Experimental results

Measurements on GaN (film, 3.3e+16 carriers per cm³, n-type epilayer, Hall) yield an electron mobility of 836 cm²/(V s). Measurements on ZnGeN2 (film, highest obtained, unintentionally n-type, defective film on sapphire) yield an electron mobility of 17 cm²/(V s).